Measured properties

Experiment gives NdCl3(H2O)6 (298 K) a standard entropy of 100 cal/(mol K).

Experiment gives Ca2Al2SiO7 (gehlenite, 298 K) a standard entropy of 47 cal/(mol K).

Experiment gives Ni (298.16 K) a standard entropy of 7.1 cal/(mol K).

Experiments find that NdS (298 K) has a standard entropy of 19 cal/(mol K).

Experiment gives MnSi1.7 (298 K) a standard entropy of 13 cal/(mol K).

Experiment gives Ag2CrO4 (298 K) a standard entropy of 52 cal/(mol K).

Experiment gives Nd2O3 (includes estimated low-temperature extrapolation, 298.15 K) a standard entropy of 37 cal/(mol K).

Experiment gives VN0.465 (298 K) a standard entropy of 6.4 cal/(mol K).

Experiments find that ZrCl2 (298 K) has a standard entropy of 26 cal/(mol K).

Experiment gives Si (298 K) a standard entropy of 4.5 cal/(mol K).

Experiment gives Mo3Si (298 K) a standard entropy of 25 cal/(mol K).

Experiments find that Th3N4 (298 K) has a standard entropy of 44 cal/(mol K).

Experiment gives NaAlSi3O8 (low albite, 298 K) a standard entropy of 50 cal/(mol K).

Experiment gives CaMoO4 (powellite, 298 K) a standard entropy of 29 cal/(mol K).

Experiment gives Co(NH3)6(NO3)3 (298 K) a standard entropy of 107 cal/(mol K).

Experiments find that Zr (α, 298 K) has a standard entropy of 9.3 cal/(mol K).